Reported measurements

According to lab measurements, AuI (tetragonal, shortest Au-Au contact, not the Au-I bond, for Au-Au) has a bond length of 3.08 Å.